Reported measurements

- Y(Mn0.6Co0.4)12 (I4/mmm, non-collinear): magnetic order (experimental) antiferromagnetic
- GdAlO3 (1 K): magnetic order (experimental) antiferromagnetic
- Y(Mn0.2Co0.8)12 (I4/mmm, moments perpendicular to c): magnetic order (experimental) ferromagnetic
- Cr0.944Fe0.051Mn0.005 (Cr-Fe5.5Mn0.5 taken as wt%): magnetic order (experimental) antiferromagnetic